Experiment gives SiO2 (amorphous, quartz glass) a static permittivity of 3.8.
Experiment gives BeO (ceramic, at 1 GHz, 99% BeO, 2.9 g/cm3, 298 K) a static permittivity of 6.5.